compound & method & saturation moment per atom [μB] \\
\hline
La0.95Ca0.05Cr0.3Mn0.7O3 (R-3c, polycrystal, rhombohedral perovskite, 10 K) & experiment & 0.328 \\
Ni (from low-temperature saturation magnetisation) & experiment & 0.6 \\
Li0.5Fe2.5O4 (spinel) & experiment & 0.357 \\
MnP (MnP type, metamagnetic, in saturating field) & experiment & 0.65 \\
NpFe4P12 (Im-3, filled skutterudite, easy axis, below 1 T, along [100], 5 K) & experiment & 0.0794 \\
Cd0.9In0.1V0.1Cr1.9S4 (Fd-3m, spinel) & experiment & 0.696 \\
FePd3 (Pm-3m, Cu3Au type, approximate value) & experiment & 1 \\
NiFeAlO4 (Fd-3m, spinel, annealed, fields to 9 kOe, down to 77 K) & experiment & 0.0914 \\
Co2MnSi (Fm-3m, film, L2_1, 298 K) & experiment & 1.18 \\
NpOs2 (Fd-3m, cubic Laves) & experiment & 0.13 \\
PrCo4B (P6/mmm, CeCo4B type) & experiment & 0.85 \\
Fe0.8Co0.2 (extrapolated to 0 K) & experiment & 2.42 \\
Mn3.84Cr0.16N0.96 (powder, perovskite type) & experiment & 0.214 \\
Gd3Fe4.9Zn0.1O11.9F0.1 (Ia-3d, garnet) & experiment & 0.815 \\
Ba2Zn2Fe28O46 (X-type hexaferrite, 0 K) & experiment & 0.646 \\
Co2FeSi (film, Heusler, epitaxial film, low temperature) & experiment & 1.5 \\
Fe3N (ε, hexagonal, approximate value) & experiment & 1.35 \\
Dy2Co7B3 (at 4 T, 4 K) & experiment & 1.02 \\
Fe (near 0 K) & experiment & 2.216 \\
NiFe0.25Al1.75O4 (slowly cooled from 1400 C) & experiment & 0.01 \\
Sr1.8Na0.17FeMoO6 (I4/m, polycrystal, double perovskite, tetragonal I4/m, 83.90% Fe/Mo order, Na content by ICP, 5 K) & experiment & 0.305 \\
Ni0.99Cr0.01 (average moment, in 57.3 kOe, 4.2 K) & experiment & 0.562 \\
Co & experiment & 1.714 \\
TmMn2 (P63/mmc, C14) & experiment & 1.76 \\
Lu3Fe5O12 (Ia-3d, garnet) & experiment & 0.254 \\
Cu2.85Mg1.15(OH)6Cl2 (haydeeite, approximate, per Cu, saturated above about 1 T, randomly oriented crystals, spin freezing at 4.3 K, 2 K) & experiment & 0.158 \\
Mn3O4 (spinel) & experiment & 0.264 \\
Fe3O4 (Fd-3m, inverse spinel) & experiment & 0.571 \\
YFe3 (amorphous, film, 4.2 K) & experiment & 0.6 \\
Li0.5Fe2.5O4 (inverse spinel) & experiment & 0.371 \\
Fe2.75Cr0.25Al0.5Si0.5 (spontaneous magnetisation at 300 K, 300 K) & experiment & 0.9 \\
NiFe2O4 & experiment & 0.343 \\